composition, source, magnetic order
CuFeO2, experimental, antiferromagnetic
LaMnO3 (type-A), experimental, antiferromagnetic
"URhGa (P-62m, ZrNiAl type)", experimental, ferromagnetic
(Cr0.925Mn0.075)2GeC (weak itinerant ferromagnet), experimental, ferromagnetic
CrMn2O4 (tetragonal spinel), experimental, ferrimagnetic
"PrNi2Fe2B (as-cast, 1/4/1 phase as majority constituent)", experimental, ferromagnetic
"PuH2 (Fm-3m, CaF2 type)", experimental, antiferromagnetic
"NdFeMnO5 (Pbam, polycrystal, orthorhombic Pbam, below about 110 K, minor secondary phases present)", experimental, ferrimagnetic
"Ba2Mg2Fe12O22 (Y-type hexaferrite, screw-like or longitudinal conical, zero field)", experimental, ferrimagnetic
"Fe (Fm-3m, fcc)", experimental, antiferromagnetic
FeCo (ordered alloy), experimental, ferromagnetic
TlFeSe2, experimental, antiferromagnetic
"FeNi (Fm-3m, fcc, atomically disordered)", experimental, ferromagnetic
Pd(SbF6)2 (at about 10 K), experimental, antiferromagnetic
Gd (at low temperatures), experimental, ferromagnetic
"U2Os3Al9 (Cmcm, Y2Co3Ga9 type)", experimental, antiferromagnetic
"EuMo6S8 (Chevrel, spin-glass behaviour at higher temperature)", experimental, antiferromagnetic
MnCO3 (weak ferromagnetic moment from canting), experimental, antiferromagnetic
"UCo2Si2 (I4/mmm, ThCr2Si2 type, AF-I, U moments only)", experimental, antiferromagnetic
"BiNiO3 (insulating, localized S = 1 spins, synthesized at 6 GPa)", experimental, antiferromagnetic
"MnCl2 (R-3m, trigonal)", experimental, antiferromagnetic
"BiFeO3 (G-type with cycloidal modulation, 298 K)", experimental, antiferromagnetic
"Pr0.5Ca0.5CoO3 (below 5 K, low-spin Co state)", experimental, ferromagnetic
"CeCu3Fe4O12 (Im-3, A-site-ordered quadruple perovskite)", experimental, antiferromagnetic